- Au: elastic constant C11 (experimental) 192.5 GPa
- Ni80P20 (amorphous, film, electroless film, transversely isotropic, axis 3 = growth direction, 303 K): elastic constant C11 (experimental) 140 GPa
- Al (fcc, 298 K): elastic constant C11 (experimental) 108 GPa
- Au (fcc): elastic constant C11 (experimental) 185 GPa
- CeB6 (Pm-3m, CsCl-type): elastic constant C11 (experimental) 473 GPa
- CaF2 (77.4 K): elastic constant C11 (experimental) 173.75 GPa
- Si (Fd-3m, diamond): elastic constant C11 (experimental) 167.5 GPa
- B2O3 (amorphous, 300 K): elastic constant C11 (experimental) 20.71 GPa
- CoO (296 K): elastic constant C11 (experimental) 255.6 GPa
- NaClO3 (298 K): elastic constant C11 (experimental) 49.2 GPa
- KB5O8(H2O)4 (orthorhombic, 293 K): elastic constant C11 (experimental) 58.2 GPa
- Zn: elastic constant C11 (experimental) 165 GPa
- ZnTe (298 K): elastic constant C11 (experimental) 71.1 GPa
- V3Si (Pm-3n, A15, 77 K): elastic constant C11 (experimental) 233.6 GPa
- RbI (Fm-3m, NaCl structure, adiabatic, 4.2 K): elastic constant C11 (experimental) 32.1 GPa
- Fe0.685Ni0.315 (austenite (fcc), Ni percent taken as atomic): elastic constant C11 (experimental) 140.4 GPa
- SiO2 (amorphous, 300 K): elastic constant C11 (experimental) 77.857 GPa
- MgO (cubic): elastic constant C11 (experimental) 294 GPa
- Au (fcc, 298 K): elastic constant C11 (experimental) 192.3 GPa
- Fe0.728Ga0.272: elastic constant C11 (experimental) 221 GPa
- Bi12SiO20 (cubic (BSO)): elastic constant C11 (experimental) 129.8 GPa
- MgAl7O11.5 (Fd-3m, spinel, 298 K): elastic constant C11 (experimental) 303 GPa
- RbBr (fcc, adiabatic, 300 K): elastic constant C11 (experimental) 31.55 GPa
- ZnSe (300 K): elastic constant C11 (experimental) 80 GPa
- CaF2 (fluorspar, 298 K): elastic constant C11 (experimental) 164 GPa
- SiO2 (trigonal): elastic constant C11 (experimental) 87 GPa
- AlPO4 (berlinite): elastic constant C11 (experimental) 64 GPa
- Ni (Fm-3m, fcc, 298 K): elastic constant C11 (experimental) 246.5 GPa
- Ar (solid, extrapolated to 0 K, 0 K): elastic constant C11 (experimental) 4.39 GPa
- Mg0.8Fe0.2SiO3 (orthorhombic): elastic constant C11 (experimental) 228.6 GPa
- Pd (cubic, adiabatic, 298 K): elastic constant C11 (experimental) 227 GPa
- Na (Im-3m, bcc): elastic constant C11 (experimental) 7.59 GPa